| Material | Band-gap energy (eV) |
|---|---|
| MgSiP₂ | 2.03 |
| LaPO₄ | 8.7 |